Values from experiment

## Pd0.36Au0.42Ag0.22 (partial (direct) coefficient in ternary alloy, Ag as dependent component, for Pd, 898 to 1393 K)
Measured results
activation energy of diffusion: 43.5 kcal/mol

## Fe (polycrystal, γ, for Co, 1411 to 1613 K)
Measured results
activation energy of diffusion: 72.9 kcal/mol